formula, source, unit cell
"YbB6 (Pm-3m, CaB6 type, 300 K)", experimental, a = 4.148 Å
"Fe3O4 (Fd-3m, spinel, 298 K)", experimental, a = 8.4 Å